Task: give the experimental result for H3PO3 (298 K).
Answer: formation enthalpy -972 kJ/mol